As measured, K3Fe(CN)6 (P21/c, at 589 nm, monoclinic, greatest principal value) is found to have a refractive index of 1.583.

As measured, Fe7Si8O22(OH)2 (C2/m, at 589 nm, grunerite, middle principal value) is found to have a refractive index of 1.71.